{"formula": "Ho0.44Au0.56 (amorphous, 297 K)", "source": "lab-measured", "resistivity [μΩ cm]": 93}
{"formula": "Fe0.746Co0.240Cr0.014 (polycrystal, textured sheet, nominal composition, percentages taken as weight)", "source": "lab-measured", "resistivity [μΩ cm]": 29}
{"formula": "Ni0.771Fe0.229 (78 wt% Ni permalloy, 298 K)", "source": "lab-measured", "resistivity [μΩ cm]": 16}
{"formula": "TiSi2 (film, C49, 90 nm arc-deposited film, annealed, before C54 transformation)", "source": "lab-measured", "resistivity [μΩ cm]": 72}